Reported measurements

composition	density (lab-measured) [g/cm³]
MnAs	6.2
Fe2(SO4)3(H2O)9 (paracoquimbite)	2.1
Al2SiO4F2 (topaz, colorless gem, given as specific gravity)	3.5
Tb2S3	6.3
Cu9Al4 (γ)	6.8
NaCl (halite)	2.2
Cr (bcc, calculated from X-ray data)	7.2
TmN (cubic, theoretical (fully dense) density)	11